Measured properties

When NaF (Fm-3m, NaCl structure, Murnaghan fit to 45 kbar) is measured, the bulk modulus is 46.74 GPa.